Laboratory data

## La0.9Sr0.1Ga0.8Ni0.2O3 (high oxygen partial pressure (air), for O)
Measured results
activation energy of ionic conduction: 1 eV

## Ag1.25Al11O17.125 (P63/mmc, β-alumina, for Ag, in the basal plane)
Measured results
activation energy of ionic conduction: 0.17 eV

## LiTi2(PO4)3 (rhombohedral NASICON, for Li)
Measured results
activation energy of ionic conduction: 0.48 eV

## KH2PO4 (CrO4 doped, for H)
Measured results
activation energy of ionic conduction: 0.54 eV

## SrBi2Ta2O9 (ceramic, intrinsic region, for O, 573 to 973 K)
Measured results
activation energy of ionic conduction: 0.69 eV

## Ce0.95Ca0.05O1.95 (ceramic, high-temperature range, from sigma*T, free vacancies, for O, 873 to 1223 K)
Measured results
activation energy of ionic conduction: 0.566 eV

## La0.97Ca0.03F2.97 (ceramic, LaF3 type solid solution, for F, 425 to 670 K)
Measured results
activation energy of ionic conduction: 0.4 eV

## Pb0.987Bi0.013F2.013 (from bulk resistance, Bi-doped fluorite solid solution, for F, 290 to 720 K)
Measured results
activation energy of ionic conduction: 0.59 eV

## LiCB9H10 (high-temperature disordered phase, near 383 K, for Li)
Measured results
activation energy of ionic conduction: 0.29 eV

## SiO2 (amorphous, film, from drift mobility of impurity ions in thermal oxide, for K)
Measured results
activation energy of ionic conduction: 1.04 eV

## LiZr2(PO4)3 (NASICON, Ca-doped, for Li)
Measured results
activation energy of ionic conduction: 0.48 eV

## Ag2S (α, ionic part of conductivity only, above 179 C, for Ag)
Measured results
activation energy of ionic conduction: 0.14 eV

## KBr (713 to 953 K)
Measured results
activation energy of ionic conduction: 1.93 eV

## Cu2HgI4 (β, extrinsic, from log(σT) vs 1/T, for Cu, 300 to 344 K)
Measured results
activation energy of ionic conduction: 0.28 eV

## Na2.5Al22O34.25 (β-alumina, for Na)
Measured results
activation energy of ionic conduction: 0.13 eV

## RbAg4I5 (for Ag, 118 to 473 K)
Measured results
activation energy of ionic conduction: 0.07 eV

## LiFePO4 (nominally pure, for Li, along c)
Measured results
activation energy of ionic conduction: 0.62 eV

## K3Sb4O10(BO3) (for K)
Measured results
activation energy of ionic conduction: 0.325 eV

## AgI (β, for Ag, 398 to 417 K)
Measured results
activation energy of ionic conduction: 0.83 eV

## AgI (Im-3m, α, for Ag)
Measured results
activation energy of ionic conduction: 0.05 eV

## RbHSO4 (for H)
Measured results
activation energy of ionic conduction: 0.35 eV

## LiBr (433 to 633 K)
Measured results
activation energy of ionic conduction: 0.43 eV

## La0.95Ca0.05F2.95 (ceramic, LaF3 type solid solution, for F, 428 to 731 K)
Measured results
activation energy of ionic conduction: 0.4 eV

## Li2CO3 (for Li)
Measured results
activation energy of ionic conduction: 1.06 eV

## AgI (β, 398 to 417.6 K)
Measured results
activation energy of ionic conduction: 0.8324 eV

## Ag2S (polycrystal, α, ionic part of conductivity, from σT, for Ag, 453 to 573 K)
Measured results
activation energy of ionic conduction: 0.11 eV

## Ag2Hg0.5SeI (for Ag)
Measured results
activation energy of ionic conduction: 0.16 eV

## NaI (high-temperature range, from ln(sigma) vs 1/T, 623 to 873 K)
Measured results
activation energy of ionic conduction: 1.2288 eV

## Na3PS4 (polycrystal, solution-synthesised in DEE, 94% dense, for Na)
Measured results
activation energy of ionic conduction: 0.363 eV

## (CeO2)0.98(Y2O3)0.02 (Fm-3m, fluorite, extrinsic, approximate, minimum versus Y2O3 content, for O)
Measured results
activation energy of ionic conduction: 0.73 eV

## Ag2Ga0.66P2S6 (amorphous, bulk glass, for Ag)
Measured results
activation energy of ionic conduction: 0.48 eV

## BaWO4 (conductivity at least partly ionic, 1253 to 1393 K)
Measured results
activation energy of ionic conduction: 1.83 eV